Measured properties

Researchers measured MgFe2O4 (polycrystal, 298 K) and found that its saturation magnetostriction is -6 10⁻⁶.
When Ni (polycrystal, random grain orientation) is measured, the saturation magnetostriction is -34 10⁻⁶.
Researchers measured Fe68Cr10Si10B12 (amorphous, melt-quenched ribbon, 298 K) and found that its saturation magnetostriction is 7.3 10⁻⁶.
When Y3Fe4.3Sc0.7O12 (along [111], 77 K) is measured, the saturation magnetostriction is -1.4 10⁻⁶.
Researchers measured Co0.05Mn0.95Fe2O4 (along [100], 300 K) and found that its saturation magnetostriction is -27 10⁻⁶.
When MgFe2O4 (spinel, 298 K) is measured, the saturation magnetostriction is -6 10⁻⁶.
When Fe0.959Ge0.041 (along [111], 77 K) is measured, the saturation magnetostriction is -20 10⁻⁶.